Reported measurements

| compound | work function [eV], measured |
|---|---|
| Ru ((001) face, macroscopic work function) | 5.52 |
| Ti (sputter-cleaned surface, Ti3+ peak still seen) | 4.31 |